Ba3Zn6(TeO6)(Si2O7)2
Band-gap energy: 4.4 eV

chromium disilicide
Band-gap energy: 0.35 eV